[experimental] K0.5Na0.5NbO3 (tetragonal-cubic transition): ferroelectric Curie temperature = 410 °C
[experimental] (K0.44Na0.52Li0.04)(Nb0.84Ta0.10Sb0.06)O3 (ceramic, 001-textured, F001 91%): ferroelectric Curie temperature = 253 °C